Experimental results

composition & method & unit cell \\
\hline
PbO2 (α) & experiment & a = 5.497 Å, b = 5.951 Å, c = 4.948 Å \\